Measured properties

When FeSe (slight Fe excess) is measured, the superconducting temperature is 8.5 K.
When Nb (film, cubic, pulsed laser deposited on MgO (100) at 600 °C) is measured, the superconducting temperature is 9.15 K.
Researchers measured Nd1.4Sr0.4Ce0.2CuO4 and found that its superconducting temperature is 30 K.
When YBa2Cu3O7 (Pmmm) is measured, the superconducting temperature is 94 K.